Experimental results

Experiments find that RuO2 (P42/mnm, rutile type, to CaF2 type) has a transition pressure of 18 GPa. Experiments find that Cs (to Cs-II, 300 K) has a transition pressure of 2.4 GPa. Experiment gives KHCO3 (P21/c, powder, kalicinite, monoclinic P21/a, to triclinic P-1 structure; deuterated sample (KDCO3)) a transition pressure of 3 GPa. Experiments find that Bi (first of three listed transitions, pressure calibration point) has a transition pressure of 2.5 GPa. Experiments find that P (rhombohedral, to simple cubic) has a transition pressure of 10 GPa. Experiment gives CaCO3 (R-3c, calcite, to monoclinic calcite-II (P21/c), approximate, 298 K) a transition pressure of 1.5 GPa. Experiment gives Se (rhombohedral, to metallic state) a transition pressure of 16 GPa. Experiment gives Cs (Fm-3m, cF4, Cu type (fcc), to oC84, 298 K) a transition pressure of 4.2 GPa. Experiments find that CaCO3 (R-3c, calcite, to aragonite, 298 K) has a transition pressure of 0.38 GPa. Experiments find that FeS (hexagonal, to orthorhombic, onset on compression, sample mixed with tetragonal phase, 298 K) has a transition pressure of 4.6 GPa. Experiment gives Cd0.9Mn0.1Te (F-43m, zincblende, to rock-salt (B1) structure) a transition pressure of 3 GPa. Experiment gives HgBr2 (between modifications III and IV, 273 K) a transition pressure of 3.8 GPa. Experiments find that Pb0.99La0.01(Zr0.91Ti0.09)O3 (R3c, ceramic, rhombohedral ferroelectric R3c, to orthorhombic Pnma antiferroelectric, approximate onset on increasing pressure, 250 K) has a transition pressure of 0.35 GPa. Experiments find that Ge (I41/amd, beta-tin, to Imma, on pressure increase, approximate, 298 K) has a transition pressure of 75 GPa. Experiments find that SnI4 (to amorphous, reversible, metastable amorphization) has a transition pressure of 20 GPa. Experiment gives K (oP8, MnP type, to tI4 (Sn type), 298 K) a transition pressure of 90 GPa.